formula & method & heat of adsorption [eV] \\
\hline
W (desorption energy of adatom, for Ba) & experiment & 3.8 \\
Pd ((111) face, for H) & experiment & 0.45 \\